{"formula": "CaCl2 (tetragonal)", "source": "experimental", "melting point [K]": 1045}
{"formula": "BaCl2 (beta)", "source": "experimental", "melting point [K]": 1235}
{"formula": "H2O2 (tetragonal)", "source": "experimental", "melting point [K]": 272.72}
{"formula": "CdLi2(PO3)4 (long-chain polyphosphate)", "source": "experimental", "melting point [K]": 983}
{"formula": "Li2B6O10 (incongruent)", "source": "experimental", "melting point [K]": 1107}
{"formula": "H2 (solid, normal hydrogen (ortho-para mixture), triple point)", "source": "experimental", "melting point [K]": 13.95}
{"formula": "CO (solid)", "source": "experimental", "melting point [K]": 68.13}
{"formula": "In", "source": "experimental", "melting point [K]": 429}
{"formula": "MgTl2(PO3)4 (incongruent)", "source": "experimental", "melting point [K]": 763}
{"formula": "BeCl2 (orthorhombic)", "source": "experimental", "melting point [K]": 688.15}
{"formula": "SiF4 (under 1320 mm Hg)", "source": "experimental", "melting point [K]": 182.9}
{"formula": "P4Se3 (γ)", "source": "experimental", "melting point [K]": 522}